Reported measurements

When PbS (rock salt, 300 K) is measured, the band gap is 0.39 eV.
Researchers measured CrSb2 (thermal gap, resistivity versus temperature, 200 to 260 K) and found that its band gap is 0.14 eV.
Researchers measured BN (cubic, indirect) and found that its band gap is 6.36 eV.
Researchers measured Si3N4 (Fd-3m, c (cubic)) and found that its band gap is 4.8 eV.
When CuInTe2 (direct, electroreflectance, 290 K) is measured, the band gap is 1.06 eV.
When GaAs (direct, Varshni fit extrapolated to 0 K, spectral ellipsometry, 0 K) is measured, the band gap is 1.52 eV.
Researchers measured InP (direct, Γ valley) and found that its band gap is 1.35 eV.
When K3Sb (film, n-type, photoconductivity) is measured, the band gap is 1.1 eV.
When CdGa2S4 (I-4, film, direct, optical absorption) is measured, the band gap is 3.5 eV.
Researchers measured Al0.32Ga0.68As and found that its band gap is 1.9 eV.
When GaSb (F-43m, zincblende, direct, excitonic gap plus assumed 1.4 meV exciton binding energy, photoluminescence, 2 K) is measured, the band gap is 0.81 eV.
When Si0.15Ge0.85 (approximate, bulk unstrained, 90 K) is measured, the band gap is 0.95 eV.
Researchers measured C (Fd-3m, polycrystal, diamond, indirect, CVD, 298 K) and found that its band gap is 5.5 eV.
When La2.1Pb2Bi5.9S14 (orthorhombic) is measured, the band gap is 0.95 eV.
Researchers measured CdIn2S4 (Fd-3m, spinel, indirect, 298 K) and found that its band gap is 2.2 eV.
When ZnSe (F-43m, sphalerite) is measured, the band gap is 2.67 eV.
Researchers measured SrTiO3 (perovskite, thermal gap from temperature dependence of n- and p-type conductivity, mobility variation neglected, Fe-doped, high-temperature conductivity) and found that its band gap is 3.3 eV.
Researchers measured Mg2Ge (Fm-3m, antifluorite, 298 K) and found that its band gap is 0.54 eV.
When BaBi2O6 (P-31m, PbSb2O6 type) is measured, the band gap is 1.93 eV.
When VO2 (semiconducting low-temperature phase, luminescence) is measured, the band gap is 0.5 eV.
Researchers measured GaAs (n-type) and found that its band gap is 1.4 eV.
When Cu2BaSnS4 is measured, the band gap is 2.05 eV.
When C (diamond, approximate value, 298 K) is measured, the band gap is 5.3 eV.
Researchers measured Dy2O3 and found that its band gap is 4.9 eV.